In the laboratory, ZnO (O 1s, under Pt contact layer, for O) shows a core-level binding energy of 530.5 eV.
In the laboratory, Cu2ZnSnS4 (film, 2p3/2; pulsed laser deposited, annealed, for Zn) shows a core-level binding energy of 1022 eV.
According to lab measurements, Li2GeS3 (powder, S 2p3/2, non-bridging sulfur, for S) has a core-level binding energy of 160.9 eV.
In the laboratory, BiFeO3 (film, 2p3/2, fitted Fe2+ component, for Fe, 298 K) shows a core-level binding energy of 709.99 eV.
In the laboratory, TiC (1s, for C) shows a core-level binding energy of 281.5 eV.
In the laboratory, In2O3 (film, cubic, 1s, lattice oxygen, for O) shows a core-level binding energy of 529.95 eV.
In the laboratory, Ca (3s, relative to Fermi level, for Ca) shows a core-level binding energy of 44.3 eV.
According to lab measurements, K2SnF6 (3d3/2, C 1s read at 287.4 eV, for Sn) has a core-level binding energy of 496.3 eV.
According to lab measurements, Ni(OH)2 (film, Ni 2p, component in electroplated nickel coating, for Ni) has a core-level binding energy of 856.4 eV.
In the laboratory, CeO2 (3d3/2, peak listed as main, other multiplet peaks at 900.4 and 916.6 eV, for Ce) shows a core-level binding energy of 906.7 eV.
According to lab measurements, Ni (film, Ni 2p, metal component of electroplated coating, for Ni) has a core-level binding energy of 852.7 eV.
According to lab measurements, ZrV2 (3d5/2, relative to Fermi level, for Zr) has a core-level binding energy of 178.4 eV.
In the laboratory, Ce (N3, for Ce) shows a core-level binding energy of 208 eV.
According to lab measurements, KIO3 (2p3/2, charging-corrected, relative to vacuum, for K) has a core-level binding energy of 298.1 eV.
In the laboratory, Cd (3p3/2, for Cd) shows a core-level binding energy of 618.4 eV.
According to lab measurements, BaTiO3 (4d5/2, O 1s set at 531.0 eV, for Ba) has a core-level binding energy of 89.8 eV.
In the laboratory, Re (4f7/2, for Re) shows a core-level binding energy of 40.7 eV.
According to lab measurements, Au (4f7/2, calibration reference line, relative to Fermi level, for Au) has a core-level binding energy of 83.8 eV.
In the laboratory, La0.9Ce0.1MnO3 (powder, perovskite, La 3d, lower-energy peak of two; nominal composition, A-site deficient, for La) shows a core-level binding energy of 834.6 eV.
In the laboratory, CdS (P63mc, film, wurtzite, 2p1/2, for S) shows a core-level binding energy of 163 eV.
In the laboratory, K2ZrF6 (F 1s, for F) shows a core-level binding energy of 684.8 eV.
In the laboratory, C (1s, for C) shows a core-level binding energy of 284 eV.
According to lab measurements, BN (N 1s, C 1s = 284.6 eV, in Ti+BN heated at 1400 °C, for N) has a core-level binding energy of 398.1 eV.
According to lab measurements, SiO2 (1s, C 1s = 284.4 eV reference, for O) has a core-level binding energy of 532.65 eV.